Values from experiment

composition, source, unit cell
NaTaO3 (cP5), measured, a = 3.88 Å
Cu2CdSnS4 (tetragonal), measured, "a = 5.59 Å, c = 10.84 Å"
"Ni (Fm-3m, fcc, 298 K)", measured, a = 3.524 Å
"AuSb2 (Pa-3, pyrite type (C2))", measured, a = 6.656 Å